CsGeI3 (direct, p-type, approximate, 298 K) was studied experimentally, and its band gap equals 1.6 eV.
Bi2S3 (n-type) was studied experimentally, and its band gap equals 1.4 eV.
Cu2ZnSiS4 (Pmn21, wurtz-stannite, indirect, E parallel to c, extrapolated to 0 K, 0 K) was studied experimentally, and its band gap equals 3.1 eV.
BaF2 (Fm-3m, cubic fluorite) was studied experimentally, and its band gap equals 11.0 eV.
Hg0.70Cd0.30Te (77 K) was studied experimentally, and its band gap equals 0.2 eV.
As measured, InP (extrapolated to 0 K, Varshni fit, 0 K) is found to have a band gap of 1.4 eV.
As measured, Pb0.994Mn0.006Te (film, liquid-helium temperature, from magneto-optical band parameters) is found to have a band gap of 0.2 eV.
AlSb (F-43m, sphalerite, conduction minimum at X) was studied experimentally, and its band gap equals 1.5 eV.
CdS (powder, precipitated from aqueous solution) was studied experimentally, and its band gap equals 2.4 eV.
As measured, Bi2MoO6 is found to have a band gap of 2.6 eV.
AlN (epitaxial, straight-line fit, optical absorption, 5 K) was studied experimentally, and its band gap equals 6.3 eV.
AlSb (F-43m, zinc-blende, indirect, 300 K) was studied experimentally, and its band gap equals 1.6 eV.